Measured properties

Fe80Co20 (bcc, crystalline phase in crystallized Metglas 2605 CO, about 20% Co, for Co, 77 K) | experimental | hyperfine field 292 kOe
Fe80P13C7 (amorphous, for Fe) | experimental | hyperfine field 255 kOe
Rh2MnSn (Fm-3m, L2_1 Heusler, dilute Cd impurity at Sn site, for Cd, 293 K) | experimental | hyperfine field 113 kOe
GdCo3 (hexagonal site, for Gd, 4.2 K) | experimental | hyperfine field 47 kOe
FeSn2 (I4/mcm, CuAl2 type, for Fe, 77 K) | experimental | hyperfine field 152 kOe
Fe (Fe site, value at 0 K, for Fe, 0 K) | experimental | hyperfine field 339 kOe
Co (fcc, near 0 K, for Co, 0 K) | experimental | hyperfine field 215 kOe
Ho (165Ho nucleus, total field, for Ho) | experimental | hyperfine field 7380 kOe
GdNi3 (cubic site, for Gd, 4.2 K) | experimental | hyperfine field 80 kOe
(NH4)2FeCl5(H2O) (larger of two fitted fields, for Fe, 4.2 K) | experimental | hyperfine field 442 kOe
Fe2O3 (film, β, d site, for Fe, 103 K) | experimental | hyperfine field 186 kOe
Fe2F5(H2O)2 (Fe2+ site, for Fe) | experimental | hyperfine field 41 kOe